{"formula": "SiC (mean over a wide range up to 2204 C, approximate)", "source": "experimental", "linear thermal expansion coefficient [10⁻⁶/K]": 5.4}
{"formula": "Al (373 K)", "source": "experimental", "linear thermal expansion coefficient [10⁻⁶/K]": 23.8}
{"formula": "Zr (P63/mmc, α, hcp (A3), Hf content below 0.01%, along c, 873 K)", "source": "experimental", "linear thermal expansion coefficient [10⁻⁶/K]": 14.5}
{"formula": "Y2O3 (1000 K)", "source": "experimental", "linear thermal expansion coefficient [10⁻⁶/K]": 8.49}
{"formula": "PbMoO4 (I41/a, scheelite, along c, 298 K)", "source": "experimental", "linear thermal expansion coefficient [10⁻⁶/K]": 26}
{"formula": "S (orthorhombic)", "source": "experimental", "linear thermal expansion coefficient [10⁻⁶/K]": 64.1}
{"formula": "LaRu2 (800 K)", "source": "experimental", "linear thermal expansion coefficient [10⁻⁶/K]": 11.8}
{"formula": "CdTe", "source": "experimental", "linear thermal expansion coefficient [10⁻⁶/K]": 4.99}
{"formula": "Fe (99% Fe)", "source": "experimental", "linear thermal expansion coefficient [10⁻⁶/K]": 12}
{"formula": "ThO2 (ceramic, 273 to 1273 K)", "source": "experimental", "linear thermal expansion coefficient [10⁻⁶/K]": 9.2}
{"formula": "C (Fd-3m, diamond, 296.2 to 328 K)", "source": "experimental", "linear thermal expansion coefficient [10⁻⁶/K]": 1.17}
{"formula": "B4C (rhombohedral, mean value, temperature range unclear)", "source": "experimental", "linear thermal expansion coefficient [10⁻⁶/K]": 4.5}
{"formula": "ThO2 (Fm-3m, fluorite type, mean coefficient on heating, labelled alpha-1000)", "source": "experimental", "linear thermal expansion coefficient [10⁻⁶/K]": 9.3}
{"formula": "TiC (Fm-3m, rocksalt)", "source": "experimental", "linear thermal expansion coefficient [10⁻⁶/K]": 8}
{"formula": "LaCu3Fe3MnO12 (cubic A-site ordered perovskite, 240 to 360 K)", "source": "experimental", "linear thermal expansion coefficient [10⁻⁶/K]": -1.1}
{"formula": "Ag (773 K)", "source": "experimental", "linear thermal expansion coefficient [10⁻⁶/K]": 23.1}